Measured properties

- PbAl2O4 (at 589 nm, along c): refractive index (experimental) 1.85
- AlAs (zincblende, at photon energy near the band gap, 300 K): refractive index (experimental) 3.178
- MnSO4(H2O)4 (at 589 nm, in white light, middle principal value): refractive index (experimental) 1.518
- CaMoO4 (at 589 nm, powellite, anisotropic crystal): refractive index (experimental) 1.97
- ZnSe (film, at 500 nm, evaporated layer): refractive index (experimental) 2.74
- K2SO4 (at 486.1 nm, arcanite, greatest principal value): refractive index (experimental) 1.5023
- ZnTe (at 1000 nm, 298 K): refractive index (experimental) 2.79
- LiNbO3 (at 50000 nm, in the basal plane): refractive index (experimental) 2.54
- Ag (at 1550 nm): refractive index (experimental) 0.368
- Se (amorphous, at 819 nm): refractive index (experimental) 2.589
- Mg3Si2O5(OH)4 (at 589 nm, chrysotile, least principal value): refractive index (experimental) 1.54
- CdTe (ceramic, at 10000 nm, Irtran-6, sintered): refractive index (experimental) 2.67